Laboratory data

ZrO2 (film, passive film grown on the metal, in electrolyte, with Zr) was studied experimentally, and its Schottky barrier for electrons equals 1.8 eV. SiC (P63mc, 4H, 7.5 nm semitransparent Pt contact, with Pt, 298 K) was studied experimentally, and its Schottky barrier for electrons equals 1.52 eV. In0.53Ga0.47As (n-type, thin interfacial SiO2 layer) was studied experimentally, and its Schottky barrier for electrons equals 0.19 eV. Si (n-type Si, with MnSi) was studied experimentally, and its Schottky barrier for electrons equals 0.65 eV. Al0.48In0.52As (n-type, with Au) was studied experimentally, and its Schottky barrier for electrons equals 0.699 eV. Si (n-type, highest reported value, with Ca, 300 K) was studied experimentally, and its Schottky barrier for electrons equals 0.4 eV. Si (n-type, epitaxial metal layer, with Cu) was studied experimentally, and its Schottky barrier for electrons equals 0.58 eV. ZnO ((11-20) face, as-grown surface, ideality factor 1.33, with Ag) was studied experimentally, and its Schottky barrier for electrons equals 0.89 eV. As measured, SiC (P63mc, 4H, n-type, unannealed contact, with Ni) is found to have a Schottky barrier for electrons of 1.62 eV. As measured, GaAs (n-type, with Au) is found to have a Schottky barrier for electrons of 0.94 eV. As measured, SiC (P63mc, 4H, n-type, unannealed contact, with W) is found to have a Schottky barrier for electrons of 1.17 eV. As measured, GaAs (thick diode, with Ag) is found to have a Schottky barrier for electrons of 0.88 eV.